| composition | Pockels coefficient [pm/V], experimental |
|---|---|
| CuGaS2 (I-42d, at 632.8 nm, chalcopyrite, r41, clamped) | 1.76 |
| LiNbO3 (at 633 nm, r22, unclamped, absolute value, congruent, 1 mol% ZrO2, 298 K) | 6 |
| LiNbO3 (r33, 298 K) | 30.8 |
| LiNbO3 (at 633 nm, r22, unclamped, static field, single domain) | 6.8 |
| RbH2PO4 (at 550 nm, r63, unclamped (DC voltage)) | 15.5 |
| Bi12SiO20 (I23, sillenite, r41, unclamped (stress free)) | 4.4 |
| LiTaO3 (r13) | 8.4 |
| NaNO2 (at 546 nm, r51, unclamped) | -1.9 |